{"formula": "C24NO3(HNO3)2 (from in-plane resistivity, approximate Bloch-Gruneisen behaviour, in the basal plane, resistivity)", "source": "measured", "Debye temperature [K]": 218}